Experimental results

NH4H2AsO4 (at 656.3 nm, tetragonal, paraelectric, along c) was studied experimentally, and its refractive index equals 1.5186.

As measured, CaSO4(H2O)2 (at 589 nm, greatest principal value, 298 K) is found to have a refractive index of 1.53.

As measured, BeAl2O4 (at 589 nm, chrysoberyl (alexandrite), greatest principal value) is found to have a refractive index of 1.76.

NH4H2PO4 (at 2000 nm, in the basal plane) was studied experimentally, and its refractive index equals 1.468.

Cs2SeO4 (at 589 nm, greatest principal value, 298 K) was studied experimentally, and its refractive index equals 1.6003.

Na4CeTiPSi7O22(H2O)5 (at 589 nm, laplandite, single value for biaxial crystal) was studied experimentally, and its refractive index equals 1.584.

As measured, CdSe (film, near-IR) is found to have a refractive index of 2.45.

As measured, LiNbO3 (at 589 nm, along c) is found to have a refractive index of 2.212.

As measured, Mg2SiO4 (at 589 nm, forsterite, greatest principal value) is found to have a refractive index of 1.67.

Fe2O3 (R-3c, hematite, along c) was studied experimentally, and its refractive index equals 2.759.

Na8Al6Si6O24Cl2 (P-43n, at 589 nm, sodalite) was studied experimentally, and its refractive index equals 1.485.

As measured, Mg3La2(NO3)12(H2O)24 (at 589 nm, least principal value) is found to have a refractive index of 1.515.